Reported measurements

formula	melting point (experimental) [°C]
Pu5Si3 (tetragonal, in N2)	1377
MoO3	802
Mg2Al4Si5O18 (cordierite, incongruent, to mullite and melt)	1460
Bi (Bi I (rhombohedral))	271.3
LiAlPO4F (amblygonite)	1170
ReSi (incongruent (peritectic))	1880
Cs (Im-3m, bcc)	29.8
BaBi2B2O7 (congruent)	725
ZnGa2O4 (spinel, congruent)	1900
UB12 (cubic)	2235
Hg4K (congruent melting not certain)	182
Zr (β, bcc)	1852